Reported measurements

[measured] SiS2: density = 2 g/cm³
[measured] FeS2 (Pnnm, marcasite, specific gravity): density = 4.85 g/cm³
[measured] Pb3(SbO4)2 (293 K): density = 6.58 g/cm³
[measured] BaCa(CO3)2 (alstonite, printed as specific gravity): density = 3.7 g/cm³
[measured] Ag10Si3S11 (triclinic, calculated from X-ray cell): density = 5.158 g/cm³
[measured] Ce2C3: density = 6.97 g/cm³
[measured] Be (293 K): density = 1.857 g/cm³
[measured] CaZn2Si2O7(H2O) (Ama2, junitoite, calculated from X-ray cell): density = 3.516 g/cm³
[measured] InAs (293 K): density = 5.655 g/cm³
[measured] Zn2(AsO4)(OH) (paradamite): density = 4.55 g/cm³
[measured] Al2SiO5 (sillimanite, natural gem, from specific gravity): density = 3.25 g/cm³
[measured] GaSb (F-43m, sphalerite): density = 5.619 g/cm³
[measured] Ce0.70B6 (metal-deficient limit of homogeneity range): density = 4 g/cm³
[measured] SiC (alpha): density = 3.15 g/cm³
[measured] BaBa0.5Ta0.5O2.75 (perovskite, X-ray density): density = 6.89 g/cm³
[measured] FeS2 (Pnnm, marcasite, natural): density = 4.873 g/cm³
[measured] C (graphite): density = 2.269 g/cm³
[measured] NaNO3 (R-3c, G0_1 type): density = 2.257 g/cm³
[measured] LiH (natural Li, 293 K): density = 0.7773 g/cm³
[measured] Pb2Ga0.5Sb1.5O6.5 (powder, cubic, calculated from X-ray cell): density = 8.57 g/cm³
[measured] (Sb7Se8)(GaCl4)2(Ga2Cl7)3 (triclinic, calculated from X-ray cell, 100 K): density = 3.45 g/cm³
[measured] Te2Cl (Pnma): density = 5.08 g/cm³
[measured] B (crystalline, 293 K): density = 2.4 g/cm³
[measured] KBr (373 K): density = 2.734 g/cm³
[measured] SiC (β, cubic abrasive grade): density = 3.2 g/cm³
[measured] (PbO)3(H2O): density = 7.41 g/cm³
[measured] P (red-III): density = 2.31 g/cm³
[measured] Ar (solid, 76.8 K): density = 1.6451 g/cm³
[measured] ThS (Fm-3m, NaCl type, X-ray density): density = 9.51 g/cm³
[measured] FeTiO3 (R-3, ilmenite, from specific gravity): density = 4.72 g/cm³
[measured] KAlSi3O8 (P-1, microcline, natural gem, specific gravity): density = 2.56 g/cm³
[measured] Al2Si2O5(OH)4 (livesite): density = 2.63 g/cm³